Experimental results

Ir0.616Rh0.384 (polycrystal, 25 wt% Rh, 403 K) was studied experimentally, and its linear thermal expansion coefficient equals 7.63 10⁻⁶/K.
As measured, Sc2(MoO4)3 (orthorhombic, along a, 183 to 298 K) is found to have a linear thermal expansion coefficient of -8.41 10⁻⁶/K.
As measured, Ni (mean, up to 420 C) is found to have a linear thermal expansion coefficient of 13.2 10⁻⁶/K.
Be2C (mean, 293 to 973 K) was studied experimentally, and its linear thermal expansion coefficient equals 10.5 10⁻⁶/K.
BeO (ceramic, 99.5% BeO, 298 to 973 K) was studied experimentally, and its linear thermal expansion coefficient equals 9 10⁻⁶/K.
(ZrO2)0.88(Y2O3)0.12 (Fm-3m, polycrystal, cubic, 293 to 1773 K) was studied experimentally, and its linear thermal expansion coefficient equals 11.08 10⁻⁶/K.
As measured, ZrH1.9 (ε, tetragonal, 300 to 700 K) is found to have a linear thermal expansion coefficient of 7 10⁻⁶/K.
As measured, Sn (I41/amd, β, 373 K) is found to have a linear thermal expansion coefficient of 23.8 10⁻⁶/K.
As measured, La0.79Sr0.20MnO3 (298 to 1373 K) is found to have a linear thermal expansion coefficient of 12.4 10⁻⁶/K.
GaAs (doped) was studied experimentally, and its linear thermal expansion coefficient equals 6.4 10⁻⁶/K.
As measured, Al2O3 (ceramic, 99% alumina) is found to have a linear thermal expansion coefficient of 5.6 10⁻⁶/K.
FeF2 (tetragonal, along c, 298 K) was studied experimentally, and its linear thermal expansion coefficient equals -0.3 10⁻⁶/K.
Mo2Ti2AlC3 (ceramic, 350 to 1100 K) was studied experimentally, and its linear thermal expansion coefficient equals 11.3 10⁻⁶/K.
TbBaCo3ZnO7 (ceramic, mean, in air, oxygen content nonstoichiometric (delta), 298 to 1173 K) was studied experimentally, and its linear thermal expansion coefficient equals 9.45 10⁻⁶/K.
As measured, U (α, along c, 298 to 898 K) is found to have a linear thermal expansion coefficient of 32.6 10⁻⁶/K.
As measured, CaZr4(PO4)6 (NZP type, along a, 302 to 1273 K) is found to have a linear thermal expansion coefficient of -1.1 10⁻⁶/K.